composition, source, diffusion prefactor D0 [cm²/s]
"Si (for As, 1440 to 1667 K)", experimental, 0.066
"InSb (for Zn, 673 to 773 K)", experimental, 6.32e+08
"CdSe (saturated Se pressure, for Cd, 873 to 1173 K)", experimental, 0.041
"Zn (hcp, for Zn, along c, 513 to 691 K)", experimental, 0.13
"Ti (polycrystal, beta, low-energy term of two-exponential fit, for V, 1173 to 1818 K)", experimental, 0.00031
"Fe (Im-3m, polycrystal, α, for C, 889 to 1117 K)", experimental, 2.2
Pd0.85Ni0.15 (for T), experimental, 0.0039
"Ti (polycrystal, β, lower-energy term of two listed, for Mo, 1173 to 1873 K)", experimental, 0.008
"Co (chemical diffusion, 4-8 at% Ti, for Ti, 1173 to 1413 K)", experimental, 15
"CsBr (Pm-3m, CsCl structure, for Br, 688 to 803 K)", experimental, 3.9
"UO2 (intrinsic regime, above 1650 K, for fission gas (Xe, Kr))", experimental, 7.6e-06
"Li2Si2O5 (amorphous, glass, 33 mol% Li2O, for Li, 563 to 723 K)", experimental, 0.024
"Ni (volume diffusion, 63Ni tracer, for Ni, 1422 to 1663 K)", experimental, 1.4
"Ni (fcc, slight Arrhenius curvature, for Ni)", experimental, 1.9
"Fe (for V, 1058 to 1172 K)", experimental, 124
"SiO2 (amorphous, vitreous, type I vitreous silica, for Na, 523 to 873 K)", experimental, 0.37
"InAs (F-43m, zincblende, for Ag)", experimental, 0.00073
"Cu (for H, 673 to 923 K)", experimental, 0.011
"Mg (for Cd, along c, 733 to 898 K)", experimental, 1.3
"Be (hcp, for Be, in the basal plane, 836 to 1342 K)", experimental, 0.52
"Nb (Im-3m, bcc, first term of two-exponential fit, for Nb, 1353 to 2693 K)", experimental, 0.008
"SiO2 (β-quartz, for Na, along c)", experimental, 0.007
"Ni (polycrystal, for Ni, 1223 to 1473 K)", experimental, 3.4
"Si (slow diffusion from Fe layer, Fe above solubility limit, precipitates present, for Fe)", experimental, 0.003
Ta (for H), experimental, 0.0005
"Ta (combined data from several sources, for N, 483 to 1673 K)", experimental, 0.0052
"BaF2 (Fm-3m, fluorite, intrinsic, for F)", experimental, 3.1
"Mo0.05Ti0.95 (polycrystal, for U, 1173 to 1673 K)", experimental, 0.26
"Si (interstitial diffusion, intrinsic Si, for Cr, 1173 to 1523 K)", experimental, 0.01
"GaAs (for Be, 1073 to 1263 K)", experimental, 7.3e-06
"U (γ, chemical diffusion, solid solution, for Sr, 1073 to 1273 K)", experimental, 0.0024
"Ta (bcc, for Ta)", experimental, 0.12